Values from experiment

## Ga (orthorhombic, 294 K)
Experimental results
linear thermal expansion coefficient: 18.4 10⁻⁶/K

## Mn (γ, 273 to 293 K)
Experimental results
linear thermal expansion coefficient: 14.75 10⁻⁶/K

## TiB2 (hexagonal, whisker)
Experimental results
linear thermal expansion coefficient: 8.6 10⁻⁶/K

## Al (273 to 473 K)
Experimental results
linear thermal expansion coefficient: 24.7 10⁻⁶/K

## MgSnB2O6 (along a)
Experimental results
linear thermal expansion coefficient: 4.6 10⁻⁶/K

## Sm2O3
Experimental results
linear thermal expansion coefficient: 8.5 10⁻⁶/K

## Zr (in the basal plane, 293 K)
Experimental results
linear thermal expansion coefficient: 5.644 10⁻⁶/K

## CuInTe2 (I-42d, chalcopyrite, 293 to 473 K)
Experimental results
linear thermal expansion coefficient: 8.2 10⁻⁶/K

## Ca12Mg6Fe2Al2Si24O72 (augite, natural mineral, from principal values, along c, 298 K)
Experimental results
linear thermal expansion coefficient: 5.64 10⁻⁶/K

## Mg (averaged over directions, 800 K)
Experimental results
linear thermal expansion coefficient: 35 10⁻⁶/K

## YCrO3 (perovskite, mean, room temperature to 900 C, 298 to 1173 K)
Experimental results
linear thermal expansion coefficient: 7.9 10⁻⁶/K

## Al (mean, 99.99% Al, 293 to 773 K)
Experimental results
linear thermal expansion coefficient: 27.68 10⁻⁶/K